Gd (291 K) by measurement -> thermal conductivity 9.1 W/(m K)
Cu0.706Zn0.294 (173 K) by measurement -> thermal conductivity 92 W/(m K)
H2O (ice, 253 K) by measurement -> thermal conductivity 2.4 W/(m K)
ZrCoSb (polycrystal, half-Heusler, lattice part, 923 K) by measurement -> thermal conductivity 7.5 W/(m K)
C (monolayer, graphene, approximate value, in the basal plane, 298 K) by measurement -> thermal conductivity 3000 W/(m K)
NaBr (polycrystal, pressed at 8,000 atm, 83 K) by measurement -> thermal conductivity 5 W/(m K)
BN (ceramic, hexagonal, hot-pressed, 97% BN, parallel to molding pressure, 1251 K) by measurement -> thermal conductivity 16 W/(m K)
Cr2AlC (lattice part, 300 K) by measurement -> thermal conductivity 9 W/(m K)
Sb (from fitted correlation, 200 K) by measurement -> thermal conductivity 29 W/(m K)
Au0.863Ag0.137 (293 K) by measurement -> thermal conductivity 147 W/(m K)
Cr (film, electroplated) by measurement -> thermal conductivity 67 W/(m K)
Pb (from heat flux at 100 K/cm gradient) by measurement -> thermal conductivity 35 W/(m K)
NaOH by measurement -> thermal conductivity 0.92 W/(m K)
Fe2O3 (473 K) by measurement -> thermal conductivity 8 W/(m K)
Al2O3 (ceramic, ceramic of density 3800 kg/m3, 300 K) by measurement -> thermal conductivity 29 W/(m K)
C (Fd-3m, diamond, type IIb diamond, 300 K) by measurement -> thermal conductivity 1360 W/(m K)
Pt (0.05% impurities, 473 K) by measurement -> thermal conductivity 73 W/(m K)
Ti (minimum of the curve, 800 K) by measurement -> thermal conductivity 22 W/(m K)
U (α, 500 K) by measurement -> thermal conductivity 32 W/(m K)
SiC (195 K) by measurement -> thermal conductivity 85 W/(m K)
Al6Si2O13 (ceramic, 1273 K) by measurement -> thermal conductivity 4 W/(m K)
PbTe (298 K) by measurement -> thermal conductivity 2 W/(m K)
MoS2 (bulk, approximate value, along c, 298 K) by measurement -> thermal conductivity 4.8 W/(m K)
TaN (hexagonal) by measurement -> thermal conductivity 8.8 W/(m K)